In the laboratory, Mn2B (Fddd, orthorhombic, FeCrB type, for B-B) shows a bond length of 2.1 Å. According to lab measurements, (Ca2Al(OH)6)2SO4(H2O)6 (R-3, shorter of two Ca-OH distances, for Ca-O) has a bond length of 2.357 Å. In the laboratory, K2GeF6 (P-3m1, powder, hexagonal, Mn4+-doped, prepared at 0 C, for Ge-F) shows a bond length of 1.776 Å. According to lab measurements, (VOSO4)2H2SO4 (P42/mnm, short vanadyl bond, for V-O) has a bond length of 1.57 Å. According to lab measurements, PdF2 (four shorter bonds of distorted octahedron, for Pd-F) has a bond length of 2.155 Å. According to lab measurements, Ni23.75Co23.75Fe23.75Cr23.75Pd5 (Fm-3m, fcc, average nearest atomic pair distance, first-shell fit) has a bond length of 2.54 Å. In the laboratory, Mn5Ge3 (average over nearest Ge shell, for Mn-Ge) shows a bond length of 2.5 Å. According to lab measurements, Mg2Si2O6 (Pbca, orthoenstatite, mean of 4, SiB site, for Si-O) has a bond length of 1.64 Å. In the laboratory, Cu2OCl2 (2 short Cu-Cl bonds, for Cu-Cl) shows a bond length of 2.29 Å. In the laboratory, Eu1.85Ce0.15Cu0.99Fe0.01O4 (I4/mmm, polycrystal, T' (tetragonal), for Cu-O) shows a bond length of 1.9534 Å. According to lab measurements, BaPd5 (P6/mmm, CaCu5 type, for Ba-Pd) has a bond length of 3.2 Å. According to lab measurements, BNS2Cl6 (P21/c, both S-Cl bonds in cation, for S-Cl) has a bond length of 1.985 Å. In the laboratory, BiOCl (P4/nmm, PbFCl type, four halogens in same layer, for Bi-Cl) shows a bond length of 3.07 Å. According to lab measurements, SrCrF4 (I-4c2, for Cr-F) has a bond length of 1.99 Å. According to lab measurements, (H3O)2N4H4P4O6(OH)2 (mean P-O length, for P-O) has a bond length of 1.517 Å. According to lab measurements, Ag2CrO4 (Pnma, one of three listed Cr-O distances, for Cr-O) has a bond length of 1.69 Å. According to lab measurements, Pb3(PO4)2 (C2/c, low-temperature monoclinic, P-O(2), for P-O) has a bond length of 1.56 Å. In the laboratory, Ag3CuS2 (I41/amd, jalpaite, Ag2 site, two nearest S, for Ag-S, 298 K) shows a bond length of 2.552 Å. According to lab measurements, VO (mean metal-ligand distance, 6-coordinate, for V-O) has a bond length of 2.05 Å. According to lab measurements, LiReO4 (for Re-O) has a bond length of 1.715 Å. In the laboratory, NH4Cl (CsCl type, ammonium to chloride centre distance, for N-Cl) shows a bond length of 3.35 Å. According to lab measurements, Cu0.85V2O5 (Cm, ε, monoclinic, shortest bond at V3 site, for V-O) has a bond length of 1.67 Å. According to lab measurements, Ca8Mg(SiO4)4Cl2 (cubic, six-coordinate Ca(I) site, for Ca-O) has a bond length of 2.365 Å. In the laboratory, Al2SiO5 (P-1, kyanite, Si(I) site, fourfold coordinated, for Si-O) shows a bond length of 1.62 Å. In the laboratory, BaCu (BaCu type, for Cu-Cu) shows a bond length of 2.6 Å. According to lab measurements, Pd3U0.92S4 (Pm-3n, Pt-bronze type, for U-S) has a bond length of 2.875 Å. According to lab measurements, Tl2MnF5(H2O) (equatorial F, shortest bond, for Mn-F) has a bond length of 1.818 Å. In the laboratory, PuAl3 (P63/mmc, PuAl3 type, for Al-Al) shows a bond length of 2.76 Å. According to lab measurements, Nb3Bi (Pm-3n, A15, for Nb-Nb) has a bond length of 2.66 Å. According to lab measurements, KAl2(AlSi3O10)(OH)2 (C2/c, muscovite, mean, octahedral Al to O and OH, for Al-O) has a bond length of 1.95 Å. In the laboratory, K2PtCl6 (for Pt-Cl) shows a bond length of 2.33 Å. In the laboratory, Cu0.854Zn0.146 (Fm-3m, fcc, average over the disordered alloy) shows a bond length of 2.582 Å.